Reported measurements

Task: give the experimental result for Sn4.22Pb1.78Bi2Se9 (orthorhombic).
Answer: unit cell a = 4.21 Å, b = 13.95 Å, c = 32.17 Å

Task: give the experimental result for Sm26(Co0.65Ga0.35)17 (Sm26(Co0.65Ga0.35)17 type).
Answer: unit cell a = 11.71 Å, c = 15.17 Å